compound & method & unit cell \\
\hline
Pt3Sn (Pm-3m, Cu3Au type (L1_2), from Sn-rich two-phase alloys) & experiment & a = 3.998 Å \\
CuNdS2 (monoclinic) & experiment & a = 6.43 Å, b = 6.83 Å, c = 7.17 Å \\